Values from experiment

SiC (acceptor, simplified-model analysis, for Be) | experimental | defect level above the valence band 0.6 eV
SiC (P63mc, 6H, acceptor, isolated substitutional boron, for B) | experimental | defect level above the valence band 0.3 eV
CdS (donor (0/+), substitutional on cation site, for Cr) | experimental | defect level above the valence band 1.5 eV
GaAs (acceptor, assumed isolated Ni on Ga site; reported values scatter up to 0.42, for Ni) | experimental | defect level above the valence band 0.2 eV
Ge (acceptor, for Ni) | experimental | defect level above the valence band 0.22 eV
Si (acceptor, optical ionization energy, for In) | experimental | defect level above the valence band 0.15 eV
GaAs (hole trap, Mo on Ga site, tentative assignment, for Mo) | experimental | defect level above the valence band 0.92 eV